Reported measurements

Measurements on FeSiO3 (Pbca, at 589 nm, orthoferrosilite, middle principal value) yield a refractive index of 1.8.

By experiment, one obtains for Si (at 1200 nm, 293 K) a refractive index of 3.5.

By experiment, one obtains for CuBr (at 535 nm, cubic, -43m) a refractive index of 2.2.

By experiment, one obtains for (NH4)2Mn(SO4)2(H2O)6 (at 434 nm, middle principal value, 298 K) a refractive index of 1.5.